| formula | superconducting temperature [K], measured |
|---|---|
| IrSiY (C37-oP12 (Co2Si)) | 2.7 |
| Na0.38(H2O)1.33CoO2 (fully hydrated, onset, water content about 1.33) | 4.5 |
| U (γ (bcc)) | 1.8 |
| SrTiO3 (perovskite, oxygen-deficient SrTiO3-x, reduced, approximate) | 0.3 |
| CTa2 (L3') | 3.3 |
| Gd0.2PbMo6S8 (R-3, Chevrel phase) | 14 |
| YBa2Cu3O7 (bulk melt textured, oxygen content 7-delta) | 93 |
| V3Si | 17 |
| Er0.01La0.99 | 5.3 |
| Nb3Ge (Pm-3n, film, A15, approximate, sputtered at 1050 K, 90-100% A15 phase) | 20 |
| YBa2Cu2.9Ni0.1O6.93 (ceramic, annealed 900 C in air) | 75 |
| Re (hexagonal) | 1.7 |
| AuZn3 (cubic) | 1.2 |
| Nb0.25V0.05Ti0.7 (Im-3m, β (bcc)) | 7.7 |
| Bi2Sr1.8Gd1.8Ce0.4Cu2O10 (nominal oxygen content) | 40 |
| La1.85Sr0.15Cu0.99Fe0.01O4 (onset, oxygen content 4-y) | 26 |